Measured properties

composition	linear thermal expansion coefficient (experimental) [10⁻⁶/K]
La0.8Sr0.2CoO3 (oxygen-deficient)	19
Cu (polycrystal, 100 K)	10.73
Cu0.9933Sn0.0067 (polycrystal, 1.25 wt% Sn, 293 to 573 K)	17.8
AlN (P63mc, film, wurtzite, epitaxial layers, along c, 293 to 1073 K)	4.15
V (Im-3m, bcc, 295 K)	8
Pd (99.5% commercial purity, 273 to 373 K)	11.7
SiO2 (quartz)	12.3
TaVO5 (orthorhombic, 298 K)	-4.4